Laboratory data

composition, source, ferroelectric Curie temperature [°C]
CaBi4Ti4O15 (ceramic), measured, 787
Bi2TaO5F (layer perovskite-like), measured, 10
RbTaO3, measured, 247
Ba0.8Sr0.2TiO3, measured, 59
"SrBi2(Ta0.8W0.2)2O9 (ceramic, sintered at 1200 °C)", measured, 390
"Pb(Zr0.3478Ti0.3922Ni0.052Zn0.0347Nb0.1733)O3 (ceramic, perovskite, 130 nm grains, 99% dense, diffuse transition)", measured, 155
Rb2Cd2(SO4)3 (cubic I to monoclinic II transition), measured, -144
"Ba0.8Bi0.1K0.1TiO3 (ceramic, perovskite)", measured, 182